formula, source, heat of adsorption [eV]
"Nb ((110) face, for H)", experimental, 0.55
"Rh ((100) face, for CO)", experimental, 1.19
"Ni ((111) face, for CO)", experimental, 1.35
"W (low coverage, for Cs)", experimental, 2.7753